Co2B
Bandgap: 0 eV

B (β-rhombohedral)
Bandgap: 1.56 eV